CuAlS2 by measurement -> exciton binding energy 70 meV
GaSb (direct exciton) by measurement -> exciton binding energy 1.5 meV
AlN (P63mc, wurtzite) by measurement -> exciton binding energy 55 meV
GaN (approximate) by measurement -> exciton binding energy 23 meV
Ge (indirect exciton, 4 K) by measurement -> exciton binding energy 4.2 meV
CsSnI3 (Pnma, orthorhombic perovskite) by measurement -> exciton binding energy 18 meV
ZnO (free exciton) by measurement -> exciton binding energy 60 meV
CuGa0.8In0.2S2 (C exciton series (not the lowest gap), low temperature) by measurement -> exciton binding energy 45.2 meV
ZnO (microtower structures, Arrhenius fit of near-band-edge emission) by measurement -> exciton binding energy 57 meV
ZnO (A free exciton, approximate value, 10 K) by measurement -> exciton binding energy 60 meV
ZnTe (77 K) by measurement -> exciton binding energy 12 meV
CdS (P63mc, wurtzite) by measurement -> exciton binding energy 30.5 meV
Ga0.47In0.53As (film, free exciton, lattice matched to InP) by measurement -> exciton binding energy 2.1 meV
TlCl (free exciton at direct gap) by measurement -> exciton binding energy 11 meV
GaP (gap minus exciton gap) by measurement -> exciton binding energy 22 meV
WS2 (monolayer, monolayer, from excited exciton series, low temperature) by measurement -> exciton binding energy 320 meV
GaAs (1.2 K) by measurement -> exciton binding energy 4 meV
GaAs (bulk, approximate value) by measurement -> exciton binding energy 4.2 meV
LiH (from 1s-2s spacing, hydrogen-like series) by measurement -> exciton binding energy 42 meV
ZnS (P63mc, wurtzite, 4 K) by measurement -> exciton binding energy 39 meV
ZnO (P63mc, wurtzite, direct, C exciton) by measurement -> exciton binding energy 48.9 meV
ZnS (free exciton) by measurement -> exciton binding energy 36 meV
InSe (γ, direct exciton, effective Rydberg) by measurement -> exciton binding energy 15 meV
ZnSe (at or below 4.2 K) by measurement -> exciton binding energy 19 meV
Mg0.36Zn0.64O (film, B exciton; reported independent of Mg content up to x = 0.36, 298 K) by measurement -> exciton binding energy 51.5 meV
CdSe (A exciton, 1.8 K) by measurement -> exciton binding energy 15 meV
ZnSe by measurement -> exciton binding energy 21 meV
CdS (P63mc, wurtzite, 1s state) by measurement -> exciton binding energy 29.5 meV
Cu2O by measurement -> exciton binding energy 140 meV
InP (F-43m, zincblende) by measurement -> exciton binding energy 5.1 meV
ZnO (P63mc, film, wurtzite) by measurement -> exciton binding energy 61 meV
HgI2 by measurement -> exciton binding energy 34 meV